In the laboratory, U (Im-3m, polycrystal, γ, for Mn, 1060 to 1212 K) shows a diffusion prefactor D0 of 0.000181 cm²/s.

In the laboratory, Si (for O, 973 to 1433 K) shows a diffusion prefactor D0 of 0.14 cm²/s.

In the laboratory, LaNi5H6 (for H) shows a diffusion prefactor D0 of 0.00032 cm²/s.

In the laboratory, Fe (α, for V, 1058 to 1172 K) shows a diffusion prefactor D0 of 120 cm²/s.

According to lab measurements, Li (polycrystal, for In, 353 to 448 K) has a diffusion prefactor D0 of 0.39 cm²/s.

In the laboratory, Ni0.74Fe0.26 (for Fe, 1223 to 1523 K) shows a diffusion prefactor D0 of 0.04 cm²/s.

According to lab measurements, Ag2O (powder, pressed powder, for Ag, 293 to 433 K) has a diffusion prefactor D0 of 5.4e-08 cm²/s.

According to lab measurements, Ni0.89W0.11 (chemical interdiffusion, for W, 1273 to 1589 K) has a diffusion prefactor D0 of 1.9 cm²/s.

According to lab measurements, KAlSi3O8 (orthoclase, for Na, 773 to 1073 K) has a diffusion prefactor D0 of 8.9 cm²/s.

In the laboratory, Zr (α, for Cu, in the basal plane, 888 to 1132 K) shows a diffusion prefactor D0 of 0.25 cm²/s.

In the laboratory, Ag0.956In0.044 (for Ag, 919 to 1161 K) shows a diffusion prefactor D0 of 0.358 cm²/s.

In the laboratory, Cu0.533Zn0.467 (polycrystal, β, disordered, for Cu, 773 to 1073 K) shows a diffusion prefactor D0 of 0.02 cm²/s.

According to lab measurements, Al (interdiffusion, 0-0.5 at.% Si, for Si, 617 to 904 K) has a diffusion prefactor D0 of 0.346 cm²/s.

In the laboratory, TiFeH (for H) shows a diffusion prefactor D0 of 0.00072 cm²/s.

In the laboratory, Fe (α (bcc), for Fe, 1067 to 1168 K) shows a diffusion prefactor D0 of 121 cm²/s.

According to lab measurements, Au (for H, 280 to 330 K) has a diffusion prefactor D0 of 0.00047 cm²/s.

According to lab measurements, GaAs (for Co) has a diffusion prefactor D0 of 0.0022 cm²/s.

According to lab measurements, V (for Cr, 1233 to 1473 K) has a diffusion prefactor D0 of 0.00954 cm²/s.

In the laboratory, Si (for As) shows a diffusion prefactor D0 of 0.058 cm²/s.

In the laboratory, Pu0.3Zr0.7 (εβ, intrinsic diffusion in concentration gradient, for Pu, 973 to 1123 K) shows a diffusion prefactor D0 of 0.4 cm²/s.

According to lab measurements, Sn (for Au, in the basal plane) has a diffusion prefactor D0 of 0.16 cm²/s.

According to lab measurements, Mo (for Co, 2123 to 2623 K) has a diffusion prefactor D0 of 18 cm²/s.

According to lab measurements, Fe0.5Co0.5 (bcc, disordered, for Fe, 1068 to 1218 K) has a diffusion prefactor D0 of 0.25 cm²/s.

According to lab measurements, ZnS (for S, 873 to 1073 K) has a diffusion prefactor D0 of 21600 cm²/s.

In the laboratory, CaF2 (for F, 623 to 1213 K) shows a diffusion prefactor D0 of 50 cm²/s.

In the laboratory, SiO2 (amorphous, for P) shows a diffusion prefactor D0 of 3.9e-09 cm²/s.

In the laboratory, Cu2O (at oxygen pressure 5e-4 atm, for O, 1085 to 1316 K) shows a diffusion prefactor D0 of 5.47e-05 cm²/s.

In the laboratory, Al (for Be, 773 to 908 K) shows a diffusion prefactor D0 of 52 cm²/s.

According to lab measurements, CsBr (CsCl structure, intrinsic region, for Cs) has a diffusion prefactor D0 of 15 cm²/s.

In the laboratory, Fe (for H) shows a diffusion prefactor D0 of 0.00076 cm²/s.

According to lab measurements, Si (neutral-vacancy component of diffusivity, for Al) has a diffusion prefactor D0 of 1.385 cm²/s.

According to lab measurements, Al (for Ge, 674 to 926 K) has a diffusion prefactor D0 of 0.48 cm²/s.